It takes approximately 0.9 eV to lift an electron across the bandgap of dicalcium stannide. CaKFe4As4 is a metallic conductor, and has no bandgap. For CBTi (CaBi4Ti4O15), $E_g$ = 3.36 eV. CaPd2As2 has a bandgap of 0 eV. It is a metal. Rubidium calcium fluoride is an insulator whose bandgap is approximately 10.9 eV. For CaHg, the bandgap is zero.